| compound | microindentation hardness [kgf/mm²], measured |
|---|---|
| ZrO2 (film, evaporated thick deposit, deposited at 1400 C, 298 K) | 1000 |
| TiC (Fm-3m, B1 (rock salt)) | 3000 |
| CuAu (short-term, 30 s under load, 698 K) | 93 |
| SiO2 (quartz) | 1600 |
| Mn0.72Co0.28S (Fm-3m, α, quenched solid solution) | 240 |
| CuAu (long-term, 1 h under load, creep-affected, 698 K) | 23 |
| BN (cubic, 300 K) | 4600 |
| WC (α, 50-100 g load) | 2200 |
| TiC (fcc) | 3200 |
| KCl0.62Br0.38 | 25 |
| Si | 1150 |
| Mg2Si (873 K) | 180 |
| VC0.41 (hexagonal, load 50 g) | 1610 |
| Sc (P63/mmc, (000-1) face, hcp, lowest value) | 210 |
| TaN (Fm-3m, δ, NaCl type) | 3200 |
| BaB6 (Pm-3m, CaB6 type) | 3000 |
| CuCl (298 K) | 11 |
| WSi2 (50 g load) | 1080 |
| WSi2 (I4/mmm, tetragonal) | 1090 |
| Al2O3 (ceramic, 1000 g load, 99.9 wt% pure, 298 K) | 1550 |
| CrSi2 (hexagonal) | 1100 |
| TiC (cubic) | 3000 |
| Al0.9881Si0.0119 (polycrystal, solid-solution grain in air-cooled alloy, composition from hardness calibration curve, 298 K) | 44 |
| ZnSiP2 | 1100 |